Reported measurements

Task: give the experimental result for Ge (donor, interstitial, for Li).
Answer: defect level below the conduction band 0.0093 eV